In the laboratory, Cd (hexagonal, 298 K) shows an elastic constant C33 of 51.4 GPa.
In the laboratory, MgCO3 (magnesite, 298 K) shows an elastic constant C33 of 156 GPa.
In the laboratory, AlPO4 (berlinite, constant electric field, 298 K) shows an elastic constant C33 of 85.8 GPa.
According to lab measurements, SiO2 (coesite, 298 K) has an elastic constant C33 of 232 GPa.
According to lab measurements, Li2SO4(H2O) (293 K) has an elastic constant C33 of 54 GPa.
According to lab measurements, Sb (R-3m, α-As type) has an elastic constant C33 of 44.9 GPa.
According to lab measurements, Gd (P63/mmc, α, hcp, adiabatic, 298 K) has an elastic constant C33 of 71.9 GPa.
According to lab measurements, Mg1.84Fe0.16SiO4 (olivine, olivine, 92% forsterite, 298 K) has an elastic constant C33 of 235.1 GPa.
In the laboratory, (NH4)2BeF4 (200 K) shows an elastic constant C33 of 33.67 GPa.
According to lab measurements, Si3N4 (β, whiskers) has an elastic constant C33 of 600 GPa.
According to lab measurements, Mg (P63/mmc, hcp, adiabatic, 300 K) has an elastic constant C33 of 61.6 GPa.
According to lab measurements, Mg (hexagonal, adiabatic, 298 K) has an elastic constant C33 of 61 GPa.
In the laboratory, C8K (298 K) shows an elastic constant C33 of 48.5 GPa.
In the laboratory, KC8 (stage 1, 298 K) shows an elastic constant C33 of 48.5 GPa.
In the laboratory, SrSO4 (celestite, 298 K) shows an elastic constant C33 of 128.6 GPa.
According to lab measurements, Ag0.3Zn0.7 (hcp) has an elastic constant C33 of 158 GPa.
According to lab measurements, Ag2Al (P63/mmc, hcp, 298 K) has an elastic constant C33 of 168.5 GPa.
In the laboratory, Al2O3 (α) shows an elastic constant C33 of 498 GPa.
In the laboratory, Lu (P63/mmc, hcp, 300 K) shows an elastic constant C33 of 80.86 GPa.
In the laboratory, LiIO3 (α, constant electric field) shows an elastic constant C33 of 55.9 GPa.
According to lab measurements, CaCO3 (calcite, 298 K) has an elastic constant C33 of 80.1 GPa.
In the laboratory, ZrB2 (P6/mmm, hexagonal) shows an elastic constant C33 of 436 GPa.
According to lab measurements, C4KH0.8 has an elastic constant C33 of 34 GPa.
In the laboratory, K0.47Na0.53NbO3 (constant field, poled along pseudocubic [001]) shows an elastic constant C33 of 67 GPa.
According to lab measurements, Tb has an elastic constant C33 of 74.4 GPa.
In the laboratory, CaMoO4 shows an elastic constant C33 of 126.5 GPa.
In the laboratory, GaN (P63mc, wurtzite, 298 K) shows an elastic constant C33 of 390 GPa.
In the laboratory, SiO2 (α-quartz, 300 K) shows an elastic constant C33 of 103.9 GPa.
In the laboratory, As (R-3m, α-As) shows an elastic constant C33 of 59.1 GPa.
In the laboratory, ZnO (hexagonal, class 6mm) shows an elastic constant C33 of 211 GPa.
In the laboratory, TeO2 (tetragonal) shows an elastic constant C33 of 106 GPa.
According to lab measurements, C (P63/mmc, graphite) has an elastic constant C33 of 36.6 GPa.